composition	heat of fusion (measured) [kJ/mol]
CaCl2	28.03